Experimental results

In the laboratory, Zr (M3, for Zr) shows a core-level binding energy of 331 eV.